Researchers measured V1.2Mo6Se8 (triclinic) and found that its unit cell is a = 6.73 Å, b = 6.75 Å, c = 6.69 Å. When (NH4)3Fe(SO4)3 (R3c, pyracmonite) is measured, the unit cell is a = 15.217 Å, c = 8.932 Å. Researchers measured CsZnYbS3 (orthorhombic, 153 K) and found that its unit cell is a = 3.954 Å, b = 15.276 Å, c = 10.44 Å. When Zr2Ni7 (monoclinic) is measured, the unit cell is a = 4.698 Å, b = 8.235 Å, c = 12.193 Å.